[experimental] Cu2NiGeS4 (orthorhombic): unit cell = b = 5.27 Å
[experimental] Y3Ga3In2O12 (Ia-3d, garnet): unit cell = a = 12.543 Å